Measured properties

Ag (for Ru) by measurement -> activation energy of diffusion 65.8 kcal/mol
Ag (interdiffusion, 1.9-9.5 at.% Ga, for Ga, 873 to 1213 K) by measurement -> activation energy of diffusion 38.9 kcal/mol
Zr (α, for Cu, along c, 888 to 1132 K) by measurement -> activation energy of diffusion 35.5 kcal/mol
Zr(NaPO4)2(H2O)3 (α, self-diffusion, approximate value, for Na) by measurement -> activation energy of diffusion 17 kcal/mol
Mg (polycrystal, for Ni, 673 to 873 K) by measurement -> activation energy of diffusion 22.9 kcal/mol
Fe (intrinsic lattice diffusivity, without trapping, for H) by measurement -> activation energy of diffusion 1 kcal/mol
Fe0.9165Si0.0835 (α, chemical interdiffusion, for Si, 1173 to 1373 K) by measurement -> activation energy of diffusion 51.43 kcal/mol
SiO2 (amorphous, for Ne, 353 to 453 K) by measurement -> activation energy of diffusion 9.5 kcal/mol
Tl (for Tl, in the basal plane, 423 to 548 K) by measurement -> activation energy of diffusion 22.6 kcal/mol
Al (chemical diffusion, dilute, for H, 743 to 863 K) by measurement -> activation energy of diffusion 10.9 kcal/mol
Cu (polycrystal, for Cu, 1073 to 1313 K) by measurement -> activation energy of diffusion 48.5 kcal/mol
Fe (Im-3m, polycrystal, α, for Co, 1098 to 1163 K) by measurement -> activation energy of diffusion 62.3 kcal/mol
Fe (polycrystal, α, for Ag, 1021 to 1161 K) by measurement -> activation energy of diffusion 69 kcal/mol
U (Im-3m, gamma, chemical diffusion, up to solubility limit, for Fe, 1063 to 1273 K) by measurement -> activation energy of diffusion 32 kcal/mol
ZnFe2O4 (for Fe, 1073 to 1573 K) by measurement -> activation energy of diffusion 82 kcal/mol
K (for K, 221 to 334 K) by measurement -> activation energy of diffusion 9.36 kcal/mol
Li (polycrystal, for Li, 308 to 451 K) by measurement -> activation energy of diffusion 12.6 kcal/mol
Tl (polycrystal, bcc, for Ag, 513 to 573 K) by measurement -> activation energy of diffusion 11.9 kcal/mol
Ag (for Xe, 773 to 1073 K) by measurement -> activation energy of diffusion 37.5 kcal/mol
Na2Si9O19 (amorphous, glass, self-diffusion, for Na, 543 to 743 K) by measurement -> activation energy of diffusion 21.1 kcal/mol
Al (polycrystal, for Al, 603 to 733 K) by measurement -> activation energy of diffusion 30.5 kcal/mol
Na2Al2Si3O10(H2O)2 (natrolite, for H2O) by measurement -> activation energy of diffusion 15 kcal/mol
Li (polycrystal, for Au, 319 to 426 K) by measurement -> activation energy of diffusion 10.99 kcal/mol
Mo0.199Nb0.801 (intrinsic diffusion coefficient, for Mo) by measurement -> activation energy of diffusion 136.5 kcal/mol
Fe0.942Ni0.058 (for Ni, 1425 to 1673 K) by measurement -> activation energy of diffusion 73.5 kcal/mol
Ti (polycrystal, β, low-energy term of two-exponential fit, for Cr, 1243 to 1923 K) by measurement -> activation energy of diffusion 36.6 kcal/mol
Rb (for Rb) by measurement -> activation energy of diffusion 9.4 kcal/mol
Ni0.9276Ti0.0724 (polycrystal, for Ni, 1202 to 1501 K) by measurement -> activation energy of diffusion 66.2 kcal/mol
Nb (for Cr, 1216 to 1708 K) by measurement -> activation energy of diffusion 83.5 kcal/mol
Sb (for Sb, in the basal plane, 753 to 873 K) by measurement -> activation energy of diffusion 44.4 kcal/mol
Zr0.985Mn0.015 (polycrystal, for Mn, 1173 to 1473 K) by measurement -> activation energy of diffusion 28.7 kcal/mol
Ag (for Hg, 926 to 1221 K) by measurement -> activation energy of diffusion 38.1 kcal/mol